Laboratory data

composition & method & unit cell \\
\hline
Ca1.5Nd0.5MnO4 (orthorhombic) & experiment & a = 5.385 Å, b = 5.366 Å, c = 11.81 Å \\